Reported measurements

Researchers measured GaSb (weighted average) and found that its hole mass is 0.39 m_e.